{"formula": "Fe7Se8 (relative to metallic iron, all sites, 3c and 4c superstructures, for Fe, 4.2 K)", "source": "experimental", "isomer shift [mm/s]": 0.89}
{"formula": "ZnAl2Te4 (against ZnTe source, for Te)", "source": "experimental", "isomer shift [mm/s]": 0.73}